Laboratory data

As measured, KBF4 (orthorhombic) is found to have a unit cell of a = 8.664 Å, b = 5.48 Å, c = 7.028 Å.